| composition | Young's modulus [GPa], lab-measured |
|---|---|
| SiC (approximate value, 293 K) | 469 |
| UO2 (ceramic, typical value) | 193 |
| SiC (298 K) | 440 |
| Sm2O3 (ceramic, 99% dense, 99.9% pure) | 177 |
| Gd (hcp) | 56 |
| Ti0.6375Cr0.2398Al0.1227N (film, fcc solid solution, nanolayered coating, 53 nm modulation period, average composition) | 438 |
| Hf (P63/mmc, A3) | 137 |
| SiC (ceramic, hot isostatically pressed, with sintering additives) | 450 |
| Fe (bcc) | 215 |
| Ca (348 K) | 20 |
| Al (fcc, along [100]) | 64 |
| Au (film, polycrystalline, little texture, 298 K) | 57 |
| Cu0.71Zn0.29 (polycrystal, 70/30 brass) | 120 |
| Ir (Fm-3m, fcc, approximate) | 530 |
| SiC (whiskers, along whisker axis) | 483 |
| Y | 66 |